According to lab measurements, S (at 527 nm, orthorhombic (rhombic), middle principal value) has a refractive index of 2.0544.

In the laboratory, BeAl2O4 (chrysoberyl, yellow light, least principal value) shows a refractive index of 1.747.

In the laboratory, Al2O3 (R-3c, sapphire, typical value, in the basal plane) shows a refractive index of 1.768.

According to lab measurements, NH4Cr(SO4)2(H2O)12 (at 718 nm, alum, 280 to 287 K) has a refractive index of 1.4791.

According to lab measurements, Pt(NH3)2Cl4 (isomer with NH3 trans to Cl, greatest principal value) has a refractive index of 1.994.

In the laboratory, Pt (at 640 nm, normal incidence) shows a refractive index of 1.99.

In the laboratory, CdSe (at 1000 nm, hexagonal, along c, 298 K) shows a refractive index of 2.5696.

According to lab measurements, SrSiO3 (at 656.3 nm, hexagonal Sr3Si3O9, along c) has a refractive index of 1.634.

In the laboratory, (NPBr2)3 (Pnma, middle principal value) shows a refractive index of 1.742.

According to lab measurements, C0.768H0.232 (amorphous, film, at 550 nm, ta-C:H, ion beam deposited from C6H6 at 1 kV) has a refractive index of 2.43.

In the laboratory, BaY2F8 (at 589 nm, least principal value) shows a refractive index of 1.5145.

According to lab measurements, Si3N4 (amorphous, film, CVD) has a refractive index of 2.01.